According to lab measurements, SnO2 (P42/mnm, cassiterite, approximate, natural mineral) has a density of 7 g/cm³. In the laboratory, MnPtI6(H2O)9 (trigonal) shows a density of 3.6 g/cm³. According to lab measurements, Pd (printed as specific gravity) has a density of 12 g/cm³. In the laboratory, ZrB2 (P6/mmm, AlB2 type) shows a density of 6.2 g/cm³. According to lab measurements, As (grey, 293 K) has a density of 5.7 g/cm³. In the laboratory, HgSb4S8 (livingstonite) shows a density of 5 g/cm³. In the laboratory, (NH4)4Ce(SO4)4(H2O)2 (298 K) shows a density of 2.3 g/cm³. According to lab measurements, Ce2(SO4)3(H2O)8 (Cmce) has a density of 2.9 g/cm³. In the laboratory, TiN (Fm-3m, rock-salt (B1), theoretical density from lattice constant) shows a density of 5.4 g/cm³. In the laboratory, MnS2 (cubic) shows a density of 3.5 g/cm³. In the laboratory, BiF3 shows a density of 8.3 g/cm³. In the laboratory, CaO (Fm-3m, lime, from cell volume) shows a density of 3.3 g/cm³. In the laboratory, Rb2Zn(SO4)2(H2O)6 (293 K) shows a density of 2.6 g/cm³. According to lab measurements, MgB6O10(H2O)7 (admontite, monoclinic) has a density of 1.8 g/cm³. According to lab measurements, Be (hcp, 273 K) has a density of 1.9 g/cm³. According to lab measurements, CdInS2 (tetragonal (β)) has a density of 4.4 g/cm³. In the laboratory, Ca(UO2)2(SiO3OH)2(H2O)5 (P21/c, beta-uranophane, measured specific gravity) shows a density of 3.9 g/cm³. According to lab measurements, Te (calculated from X-ray cell) has a density of 6.2 g/cm³. According to lab measurements, In14Sn5S26 (monoclinic, high-temperature form, calculated from X-ray cell) has a density of 5 g/cm³. According to lab measurements, Rb has a density of 1.5 g/cm³. According to lab measurements, ZrP has a density of 5.5 g/cm³. According to lab measurements, Mg14Si5O24 (Pbam, anhydrous B, from X-ray cell) has a density of 3.4 g/cm³. According to lab measurements, SnTe (rock salt, 300 K) has a density of 6.4 g/cm³. In the laboratory, WB shows a density of 16 g/cm³.